Measured properties

composition	Curie temperature (measured) [K]
La0.57Bi0.1Ca0.33MnO3	244
La0.7Ca0.2Pb0.1MnO3	327
Ni95.6Co0.8W3.35 (polycrystal)	437
Mg0.4Zn0.6Fe2O4 (ceramic, spinel, combustion-synthesised, sintered at 900 C)	380
GdCo12B6 (R-3m)	162
Gd	292.5
Bi2NiMnO6 (C2, ceramic, monoclinic double perovskite)	140
Fe56Ni44	713
Lu2Fe17N2.7 (P63/mmc, Th2Ni17 type)	678
Co2MnSi (bulk)	985
BaSrFeReO6 (double perovskite)	350
ErRh4B4 (approximate, onset of ferromagnetic order in superconducting state)	1.2
Sc0.76In0.24 (disordered solid solution)	6
HoTiO3 (ferrimagnetic, non-collinear)	56
CrMn2B4	440
ErFe10V2 (I4/mmm, ThMn12 type)	505
DyAl2	63
YFe12	483
Nd (Fm-3m, fcc, approximate)	29
Mn0.49Cr0.51Sb	390
Fe90Zr10 (amorphous, approximate; spin-glass behaviour develops at lower temperature)	220
La0.667Ca0.333MnO3 (Pnma, powder, orthorhombic perovskite, in 500 Oe)	271
Fe2F5(H2O)2 (ferrimagnetic ordering)	48
LaMnO3 (R-3c, rhombohedral)	140